YOs4P12 is metallic, so its band gap is 0 eV. LuPO4 (E_g = 8.27 eV) is an insulator.